As measured, Ti (polycrystal, commercially pure 99.5 wt% Ti, annealed, 294 to 373 K) is found to have a linear thermal expansion coefficient of 8.7 10⁻⁶/K.
As measured, Mg2Al4Si5O18 (ceramic, cordierite, 298 to 1373 K) is found to have a linear thermal expansion coefficient of 2.7 10⁻⁶/K.
ZrW2O8 (powder, α, hydrothermal, mean across alpha-beta transition, 298 to 773 K) was studied experimentally, and its linear thermal expansion coefficient equals -6.3 10⁻⁶/K.
H2O (ice, 200 K) was studied experimentally, and its linear thermal expansion coefficient equals 38 10⁻⁶/K.
As measured, Al2O3 (R-3c, sapphire, along 60 deg from c, 293 to 323 K) is found to have a linear thermal expansion coefficient of 5.8 10⁻⁶/K.
SiC (F-43m, 3C, approximate value) was studied experimentally, and its linear thermal expansion coefficient equals 3.8 10⁻⁶/K.
As measured, BP (cubic, 1000 K) is found to have a linear thermal expansion coefficient of 5.4 10⁻⁶/K.
As measured, Al2O3 (in the basal plane, 273 to 400 K) is found to have a linear thermal expansion coefficient of 5.5 10⁻⁶/K.
As measured, Sb (polycrystal, cast, specific gravity 6.88, 123 K) is found to have a linear thermal expansion coefficient of 7.9 10⁻⁶/K.
GaN (P63mc, wurtzite, in the basal plane, 300 to 350 K) was studied experimentally, and its linear thermal expansion coefficient equals 3.1 10⁻⁶/K.
As measured, ZnS (F-43m, polycrystal, zincblende, CVD multispectral grade, 208 to 473 K) is found to have a linear thermal expansion coefficient of 6.5 10⁻⁶/K.
TiO2 (axis average (2a+c)/3, 299 to 513 K) was studied experimentally, and its linear thermal expansion coefficient equals 8.5 10⁻⁶/K.
SiC (ceramic, hot-pressed, 293 to 1273 K) was studied experimentally, and its linear thermal expansion coefficient equals 5.8 10⁻⁶/K.
LaSrAlO4 (I4/mmm, K2NiF4 type, from Al-O1 bond expansion, identical to a axis, along a, 298 to 1273 K) was studied experimentally, and its linear thermal expansion coefficient equals 9.4 10⁻⁶/K.
Th0.875Y0.125O1.9375 (ceramic, 298 to 1273 K) was studied experimentally, and its linear thermal expansion coefficient equals 8.3 10⁻⁶/K.
Al2TiO5 (average coefficient, along c) was studied experimentally, and its linear thermal expansion coefficient equals 12 10⁻⁶/K.